| compound | quadrupole splitting [mm/s], experimental |
|---|---|
| YBa2(Cu0.985Fe0.015)3O7 (123, doublet 1, 66% area; oxygen content 7-δ, for Fe, 298 K) | 1 |
| CuAlTe2 (for Te) | 4.4 |